Measurements on Si (interstitial O, for O) yield a diffusion prefactor D0 of 0.13 cm²/s.
Measurements on Nb (dilute alpha-phase solution, for D) yield a diffusion prefactor D0 of 0.00054 cm²/s.
Measurements on Ti (P63/mmc, α, hexagonal close-packed, ultra-pure, for Al, in the basal plane, 935 to 1140 K) yield a diffusion prefactor D0 of 66 cm²/s.
Measurements on Tl (beta, for Tl, 503 to 553 K) yield a diffusion prefactor D0 of 0.7 cm²/s.
Measurements on Fe (Im-3m, α, for Fe) yield a diffusion prefactor D0 of 5.8 cm²/s.
Measurements on InSb (for Cu, 623 to 773 K) yield a diffusion prefactor D0 of 0.0009 cm²/s.
Measurements on Zr (Im-3m, polycrystal, β, second of two Arrhenius terms, for Ce, 1153 to 1873 K) yield a diffusion prefactor D0 of 42.17 cm²/s.
Measurements on Si (for Co, 973 to 1573 K) yield a diffusion prefactor D0 of 0.002 cm²/s.
Measurements on Cu (for Al, 985 to 1270 K) yield a diffusion prefactor D0 of 0.13 cm²/s.
By experiment, one obtains for Sb (rhombohedral, self-diffusion, for Sb, in the basal plane) a diffusion prefactor D0 of 0.1 cm²/s.
By experiment, one obtains for Zr (polycrystal, α, for Cr, 896 to 1105 K) a diffusion prefactor D0 of 0.0049 cm²/s.
Measurements on U (gamma, for Cr, 1070 to 1310 K) yield a diffusion prefactor D0 of 0.0055 cm²/s.
Measurements on GaAs (for Ge, 923 to 1123 K) yield a diffusion prefactor D0 of 1.6e-05 cm²/s.
By experiment, one obtains for Cu0.72Zn0.28 (α, partial diffusion coefficient, for Zn, 973 to 1183 K) a diffusion prefactor D0 of 2.1 cm²/s.
Measurements on Fe0.96Ti0.04 (polycrystal, for Fe, 1273 to 1673 K) yield a diffusion prefactor D0 of 0.27 cm²/s.
Measurements on Fe (Fm-3m, γ (fcc), 6.8 at% C, for C) yield a diffusion prefactor D0 of 0.05 cm²/s.